Values from experiment

composition, source, unit cell
"Ti2O3 (R-3c, corundum, 296 K)", experimental, "a = 5.158 Å, c = 13.611 Å"
"Ca5(SiO4)1.5(SO4)1.5(OH) (hydroxylellestadite, monoclinic, c unique, gamma 119.9 deg)", experimental, "a = 9.522 Å, b = 9.527 Å, c = 6.909 Å"
"Pb21Cu20Cl42(OH)40(H2O)6 (I4/mmm, cumengeite)", experimental, "a = 15.101 Å, c = 24.49 Å"
Cu3AsS4, experimental, b = 7.399 Å
"Ca2Al2SiO7 (P-421m, gehlenite)", experimental, "a = 7.7 Å, c = 5.11 Å"
CsBe2BO3F2 (R32), experimental, "a = 4.439 Å, c = 21.125 Å"
Ni3P (tI32), experimental, "a = 8.954 Å, c = 4.386 Å"
"CsCl0.5Br0.5 (Pm-3m, CsCl type, 298 K)", experimental, a = 4.208 Å
TbO(OH) (monoclinic), experimental, "a = 6.04 Å, b = 3.69 Å, c = 4.33 Å"
Th2Ni17 (hexagonal), experimental, "a = 8.37 Å, c = 8.14 Å"
"SiO2 (high cristobalite, cubic, 1573 K)", experimental, a = 7.15 Å
Tm2O3 (cubic), experimental, a = 10.541 Å